Measured properties

LaCl3 (for La-Cl) was studied experimentally, and its bond length equals 2.97 Å.
As measured, SiO2 (β-cristobalite, for Si-O) is found to have a bond length of 1.58 Å.
As measured, As (R-3m, A7, for As-As, 295.5 K) is found to have a bond length of 2.507 Å.
CaGe2Zn2 (I4/mmm, ThCr2Si2 type, for Ge-Ge) was studied experimentally, and its bond length equals 2.47 Å.
BaFe12O19 (P63/mmc, magnetoplumbite, octahedral Fe(1)-O(4), for Fe-O) was studied experimentally, and its bond length equals 1.995 Å.
As measured, (NH4)2CuCl4(H2O)2 (shorter of two Cu-Cl distances, for Cu-Cl) is found to have a bond length of 2.33 Å.
As measured, BiI3 (for Bi-I) is found to have a bond length of 3.09 Å.
As measured, Li2ZrF6 (average Zr-F, six-coordinate Zr, for Zr-F) is found to have a bond length of 2.016 Å.
UW4C4 (P4/m, for U-C) was studied experimentally, and its bond length equals 2.47 Å.
As measured, Cs6Mo24Se26 (R-3, within Mo(2) triangle, for Mo-Mo) is found to have a bond length of 2.673 Å.
VOBr2 (Immm, powder, for V-Br) was studied experimentally, and its bond length equals 2.47 Å.
As measured, ZrS3 (P21/m, ZrSe3 type, monoclinic, shortest anion-anion pair, for S-S) is found to have a bond length of 2.089 Å.
As measured, MnCl2(H2O)4 (P21/c, monoclinic, for Mn-Cl) is found to have a bond length of 2.488 Å.
Na8(AlSiO4)6(BH4)2 (P-43n, powder, sodalite, for Al-O) was studied experimentally, and its bond length equals 1.74 Å.
As measured, Se (hexagonal (tellurium structure), for Se-Se, 298 K) is found to have a bond length of 2.4 Å.
As measured, Th2Co7 (P63/mmc, powder, α, Ce2Ni7 type, for Th-Th) is found to have a bond length of 3.26 Å.
VSe2 (CdX2 type, for V-Se) was studied experimentally, and its bond length equals 2.492 Å.
Sr(Co0.81Fe0.19)O2.78 (Pm-3m, cubic perovskite, for Sr-O) was studied experimentally, and its bond length equals 2.72 Å.
CdTe (ZnS type, for Cd-Te) was studied experimentally, and its bond length equals 2.807 Å.
Y3Fe5O12 (Ia-3d, garnet, dodecahedral Y (24c), four longer bonds, for Y-O) was studied experimentally, and its bond length equals 2.43 Å.
As measured, B (R-3m, β-rhombohedral, overall average, for B-B) is found to have a bond length of 1.803 Å.
As measured, ZrH2 (tetragonal distorted fluorite, for Zr-H) is found to have a bond length of 2.09 Å.
CoAs2 (P21/c, arsenopyrite type, anion-anion bond, for As-As, 298 K) was studied experimentally, and its bond length equals 2.462 Å.
Pt (fcc, for Pt-Pt, 293 K) was studied experimentally, and its bond length equals 2.775 Å.
YBa2Cu3O6.81 (Pmmm, orthorhombic, Cu(2)-O(2) in-plane bond, for Cu-O) was studied experimentally, and its bond length equals 1.926 Å.
As measured, Nd (P63/mmc, α-La type, for Nd-Nd) is found to have a bond length of 3.64 Å.
As measured, Zn (P63/mmc, hcp, for Zn-Zn, 298 K) is found to have a bond length of 2.665 Å.
KMgF3 (mean octahedral M-X distance, for Mg-F) was studied experimentally, and its bond length equals 1.986 Å.
K2Cr2O7 (P-1, bridging O, average, for Cr-O) was studied experimentally, and its bond length equals 1.786 Å.
As measured, CsBi2 (Fd-3m, MgCu2 type, for Bi-Bi) is found to have a bond length of 3.45 Å.
As measured, N2H6SO4 (P212121, N(2)-H(4), uncorrected for riding motion, for N-H) is found to have a bond length of 0.989 Å.
LiPN2 (I-42d, chalcopyrite, for P-N) was studied experimentally, and its bond length equals 1.64 Å.